Values from experiment

composition, source, gap (negative if inverted) [eV]
Cd3As2, experimental, -0.19
"HgTe (F-43m, zincblende, semimetal, 298 K)", experimental, -0.141